MgO (cubic, 978 K) | experimental | thermal conductivity 8.37 W/(m K)
W (Im-3m, bcc, 298 K) | experimental | thermal conductivity 163 W/(m K)
Pd (273 K) | experimental | thermal conductivity 76 W/(m K)
Ru (polycrystal, 600 K) | experimental | thermal conductivity 108 W/(m K)
U (900 K) | experimental | thermal conductivity 41 W/(m K)
Ge2Sb2Se4Te (film, crystalline phase) | experimental | thermal conductivity 0.43 W/(m K)
MgAl2O4 (ceramic, spinel, approximate typical value) | experimental | thermal conductivity 12 W/(m K)
Si3N4 (ceramic, engineering ceramic, density 3275 kg/m3, 298 K) | experimental | thermal conductivity 16 W/(m K)
Bi2Te3 (n-type, n(77 K) = 3e17 cm-3, 300 K) | experimental | thermal conductivity 2.9 W/(m K)
Gd (polycrystal, 99.7% purity, 300 K) | experimental | thermal conductivity 8 W/(m K)
SiC (273 K) | experimental | thermal conductivity 502.3 W/(m K)
Be (350 K) | experimental | thermal conductivity 200 W/(m K)